{"formula": "CuCr2O4 (spinel)", "source": "experimental", "magnetic order": "ferrimagnetic"}
{"formula": "SmMn2Ge2 (reentrant ferromagnet)", "source": "experimental", "magnetic order": "ferromagnetic"}
{"formula": "Tm3Fe5O12 (garnet)", "source": "experimental", "magnetic order": "ferrimagnetic"}
{"formula": "Co0.5Pd0.5F2 (P42/mnm, rutile)", "source": "experimental", "magnetic order": "antiferromagnetic"}
{"formula": "PrFe2Ge2 (I4/mmm, ThCr2Si2 type)", "source": "experimental", "magnetic order": "antiferromagnetic"}
{"formula": "Fe2SiO4 (fayalite, collinear, prevailing on M2 site, 50 K)", "source": "experimental", "magnetic order": "antiferromagnetic"}
{"formula": "Mn27Si47 (incommensurate spiral along c, itinerant)", "source": "experimental", "magnetic order": "antiferromagnetic"}
{"formula": "Sm0.333Sr0.667FeO3 (perovskite)", "source": "experimental", "magnetic order": "antiferromagnetic"}